Laboratory data

composition	standard entropy (measured) [J/(mol K)]
FeS2 (pyrite, 298 K)	52.9